Experiments find that Cu (high-conductivity casting copper) has a density of 8.9 g/cm³. Experiments find that PbFCl (matlockite, specific gravity of mineral) has a density of 7.12 g/cm³.